Values from experiment

Q: What unit cell has been measured for UGaPt (P-62m, Fe2P type)?
A: c = 4.07 Å.

Q: What unit cell has been measured for AlTi3C (ordered fcc)?
A: a = 4.15 Å.

Task: give the experimental result for Na3CaB5O10.
Answer: unit cell a = 7.44 Å, b = 9.75 Å, c = 12.93 Å

Task: give the experimental result for CdAl2Se4 (tetragonal, chalcopyrite type).
Answer: unit cell a = 5.74 Å

Q: What unit cell has been measured for Li3N (Li3N type, hP4)?
A: a = 3.67 Å, c = 3.89 Å.

Task: give the experimental result for K3C60 (face-centered cubic).
Answer: unit cell a = 14.24 Å

Task: give the experimental result for AsH3 (Pn-3, cubic).
Answer: unit cell a = 6.4 Å

Q: What unit cell has been measured for Cu2ZnGeS4 (orthorhombic)?
A: a = 7.5 Å.

Q: What unit cell has been measured for Ca4.94Mg0.06(PO4)3OH (powder, apatite, 0.27 wt% Mg, may contain lattice water)?
A: a = 9.42 Å, c = 6.87 Å.

Q: What unit cell has been measured for NaNH2 (orthorhombic, 298 K)?
A: a = 8.96 Å, b = 10.46 Å, c = 8.07 Å.

Task: give the experimental result for ZnFe2O4 (Fd-3m, powder, spinel, fine-grained, crystallites about 60 nm).
Answer: unit cell a = 8.44 Å

Q: What unit cell has been measured for LaPd2Sb2 (P4/nmm, polycrystal, CaBe2Ge2 type)?
A: a = 4.57 Å, c = 10.27 Å.